Experimental results

formula & method & optical gap [eV] \\
\hline
BiIO4 (powder, indirect, hydrothermal 72 h, 52 nm crystallites, diffuse reflectance Tauc plot) & experiment & 3.2 \\
TiO2 (I41/amd, film, anatase, sputtered at 0.95 mTorr O2, annealed in air, 84% packing density) & experiment & 3.3 \\